Laboratory data

Researchers measured Al2O3 (at 643.85 nm, along c, 297 K) and found that its refractive index is 1.7573.
Researchers measured FeS2 (at 550 nm) and found that its refractive index is 2.6.
Researchers measured TiO2 (P42/mnm, at 589.3 nm, rutile, along c, 293 K) and found that its refractive index is 2.903.
Researchers measured Na2Mg(SO4)2(H2O)4 (at 589 nm, least principal value) and found that its refractive index is 1.4826.
When KClO4 (at 589 nm, orthorhombic, middle principal value, 298 K) is measured, the refractive index is 1.4736.
Researchers measured Ca5(PO4)3F (at 589 nm, fluorapatite, natural mineral, green, Canada, along c) and found that its refractive index is 1.629.
Researchers measured Rb2Cu(SO4)2(H2O)6 (at 589 nm, least principal value) and found that its refractive index is 1.4886.
When Mn2SiO4 (tephroite, natural mineral) is measured, the refractive index is 1.807.
When CdS (at 10000 nm, hexagonal, along c, 300 K) is measured, the refractive index is 2.245.
Researchers measured ZnS (at 600 nm, cubic) and found that its refractive index is 2.359.
Researchers measured (NH4)2Fe(SO4)2(H2O)6 (at 589 nm, middle principal value) and found that its refractive index is 1.4915.
When Al (at 1550 nm) is measured, the refractive index is 1.44.
Researchers measured SiO (amorphous, at 124 nm) and found that its refractive index is 1.378.
When TiO2 (I41/amd, anatase, pigment) is measured, the refractive index is 2.55.
Researchers measured Cs2Mg(SO4)2(H2O)6 (at 589 nm, monoclinic Tutton's salt, middle principal value) and found that its refractive index is 1.4858.
Researchers measured LiNbO3 (at 450 nm, in the basal plane) and found that its refractive index is 2.381.
When BP (F-43m, at 514.5 nm, zincblende, 298 K) is measured, the refractive index is 3.26.
Researchers measured SiO2 (at 760 nm, quartz, left-handed circular component, light along optic axis, right-handed quartz, in the basal plane) and found that its refractive index is 1.5392.
Researchers measured CaF2 (Fm-3m, at 4400 nm, fluorite) and found that its refractive index is 1.4057.
When Al2(PO4)F2(OH)(H2O)7 (Fddd, at 589 nm, fluellite, natural, Hagendorf, greatest principal value) is measured, the refractive index is 1.509.
Researchers measured MgSO4(H2O)6 (at 589 nm, hexahydrite) and found that its refractive index is 1.453.
When Cu2AsO4(OH) (at 589 nm, olivenite, least principal value) is measured, the refractive index is 1.77.
When Al6Si2O13 (Pbam, at 589 nm, mullite, greatest principal value) is measured, the refractive index is 1.653.
Researchers measured NaClO3 (cubic 23) and found that its refractive index is 1.515.